Table 9. Band-gap energy of some solids
Material	$E_g$ (eV)
K₂Ti₆O₁₃	3.5
Fe₂TiO₅	2.2